Cadmium tetraphosphide exhibits a band gap of about 1.0 eV.

Take the band gap of CdLa2S4 to be about 2.6 eV.